formula & method & monoclinic angle β [°] \\
\hline
Gd3(BO3)2F3 (powder, synthesised at ambient pressure) & experiment & 97 \\